Q: What unit cell has been measured for Nb2C (P63/mmc, hcp)?
A: a = 3.11 Å, c = 4.95 Å.

Task: give the experimental result for Li2ZnGeS4 (α, orthorhombic, smaller cell in a different setting).
Answer: unit cell a = 7.83 Å, b = 6.53 Å, c = 6.21 Å

Task: give the experimental result for Pu (Im-3m, ε, high-temperature phase).
Answer: unit cell a = 3.63 Å

Task: give the experimental result for TiN.
Answer: unit cell a = 4.22 Å

Task: give the experimental result for AgMo6S8 (R-3, rhombohedral, hexagonal axes).
Answer: unit cell a = 9.32 Å, c = 10.83 Å

Q: What unit cell has been measured for YCu2Ge2 (CeAl2Ga2 type)?
A: a = 4.04 Å, c = 10.3 Å.

Q: What unit cell has been measured for Ba2ZnGe2OS6 (tetragonal)?
A: a = 9.64 Å, c = 6.45 Å.

Task: give the experimental result for Er2Si2O7 (powder, type C (monoclinic)).
Answer: unit cell a = 6.84 Å, c = 4.69 Å

Q: What unit cell has been measured for In2Mo6Se6 (P63/m, Tl2Mo6Se6 type)?
A: a = 8.84 Å, c = 4.49 Å.

Task: give the experimental result for Na(NH4)2Rh(NO2)6 (Fm-3, K3Co(NO2)6 type).
Answer: unit cell a = 10.52 Å

Task: give the experimental result for Tb13Zn58 (P63mc, powder, Gd13Zn58 type).
Answer: unit cell a = 14.31 Å, c = 14.07 Å

Task: give the experimental result for Rb2NiF6 (cubic).
Answer: unit cell a = 8.45 Å

Task: give the experimental result for Sn2SI2 (β, orthorhombic).
Answer: unit cell c = 4.39 Å

Q: What unit cell has been measured for Ag2CdGeS4 (orthorhombic)?
A: c = 6.59 Å.

Q: What unit cell has been measured for La4Ge3S12 (rhombohedral, hexagonal axes)?
A: a = 19.4 Å, c = 8.1 Å.

Task: give the experimental result for TlBa2CaCu2O7 (P4/mmm, Tl1212).
Answer: unit cell a = 3.85 Å, c = 12.72 Å

Q: What unit cell has been measured for Cu2CdGeSe4 (β, orthorhombic)?
A: b = 6.88 Å.

Task: give the experimental result for Cu2GeTe3 (tetragonal, zincblende-like subcell, half the doubled c axis).
Answer: unit cell c = 5.93 Å

Task: give the experimental result for NbSe4I0.33 (P4/mnc, tetragonal).
Answer: unit cell a = 9.49 Å, c = 19.13 Å

Q: What unit cell has been measured for Pr3Co11B4 (P6/mmm, Ce3Co11B4 type, 298 K)?
A: a = 5.14 Å.

Q: What unit cell has been measured for (Sn3Se3)(Cr1.9Sn0.04Se4)?
A: a = 12.77 Å, b = 3.83 Å, c = 11.79 Å.

Task: give the experimental result for ZrPt3 (hexagonal).
Answer: unit cell a = 5.64 Å, c = 9.23 Å

Task: give the experimental result for YRu4B4 (I41/acd, 293 K).
Answer: unit cell a = 7.44 Å, c = 14.99 Å

Q: What unit cell has been measured for ThO (Fm-3m, powder, rock-salt, metastable, poorly crystallised, in mixture with ThO2)?
A: a = 5.3 Å.